{"formula": "EuFeO3 (Pbnm setting)", "source": "experimental", "unit cell": "a = 5.372 Å, b = 5.606 Å, c = 7.685 Å"}
{"formula": "IrBiS (pyrite-type derivative, ordered, 298 K)", "source": "experimental", "unit cell": "a = 6.143 Å"}
{"formula": "Fe3O4", "source": "experimental", "unit cell": "a = 8.4 Å"}
{"formula": "SrFe12O19 (P63/mmc, magnetoplumbite, along c, 298 K)", "source": "experimental", "unit cell": "c = 23.031 Å"}
{"formula": "TiS2 (C6)", "source": "experimental", "unit cell": "a = 3.405 Å, c = 5.691 Å"}
{"formula": "PtAs2 (Pa-3, C2 (pyrite type))", "source": "experimental", "unit cell": "a = 5.95 Å"}
{"formula": "Se (γ, 298 K)", "source": "experimental", "unit cell": "a = 4.365 Å, c = 4.958 Å"}
{"formula": "Sm4InSbS9 (tetragonal)", "source": "experimental", "unit cell": "a = 10.004 Å, c = 27.681 Å"}
{"formula": "NdAl3(BO3)4 (R32, huntite type)", "source": "experimental", "unit cell": "a = 9.341 Å, c = 7.307 Å"}
{"formula": "NpSb2 (LaSb2 type)", "source": "experimental", "unit cell": "a = 6.17 Å, b = 6.04 Å, c = 17.5 Å"}
{"formula": "FeS (mackinawite, tetragonal)", "source": "experimental", "unit cell": "a = 3.675 Å, c = 5.03 Å"}
{"formula": "Nb0.544N0.456 (pressed Nb powder nitrided at 1450 C)", "source": "experimental", "unit cell": "a = 4.383 Å"}
{"formula": "MnY2S4 (MnY2S4 type)", "source": "experimental", "unit cell": "b = 12.71 Å"}
{"formula": "Ca5(Si6O16)(OH)2(H2O)7 (tobermorite 14A, monoclinic, unique axis c, gamma 123.25 deg)", "source": "experimental", "unit cell": "a = 6.735 Å, b = 7.425 Å, c = 27.987 Å"}
{"formula": "Zn2AsO4OH (paradamite)", "source": "experimental", "unit cell": "a = 5.807 Å, b = 6.666 Å, c = 5.627 Å"}
{"formula": "NiO (face-centered cubic)", "source": "experimental", "unit cell": "a = 4.17 Å"}